Measured properties

Measurements on NaAlSiO4 (low nepheline, hexagonal) yield a unit cell of a = 9.99 Å, c = 8.33 Å.
By experiment, one obtains for CuBiS2 (emplectite, Pbnm setting) a unit cell of a = 14.51 Å, b = 6.12 Å, c = 3.89 Å.
By experiment, one obtains for Pu (δ, fcc) a unit cell of a = 4.64 Å.
Measurements on Hg5In2Te8 (F-43m, unannealed, 300 K) yield a unit cell of a = 12.65 Å.